## Ge (intrinsic, 298 K)
Measured results
electron mobility: 0.364 m²/(V s)

## Mg2Pb (Fm-3m, antifluorite, approximate value, 4 K)
Measured results
electron mobility: 10 m²/(V s)

## PbTe (Fm-3m, NaCl type, 77 K)
Measured results
electron mobility: 4 m²/(V s)

## InSb (film, 2.4e+15 carriers per cm³, n-type MBE layer on GaAs, 5 um thick, Hall, 77 K)
Measured results
electron mobility: 5.12 m²/(V s)

## Hg0.72Cd0.28Te (film, 5e+16 carriers per cm³, n-type, In-doped epitaxial layer, low temperature (10-300 K study), Hall)
Measured results
electron mobility: 3.3 m²/(V s)

## InBi0.025As0.105Sb0.870 (film, n-type, LPE-grown layer, approximate value, 298 K)
Measured results
electron mobility: 3 m²/(V s)

## InAs (F-43m, zincblende, 300 K)
Measured results
electron mobility: 3 m²/(V s)

## Si (intrinsic material)
Measured results
electron mobility: 0.135 m²/(V s)